IrAs2 is characterized by a band gap of 1.0 eV.

What is the band gap of ErIr4B4? It has none, as it is a metal.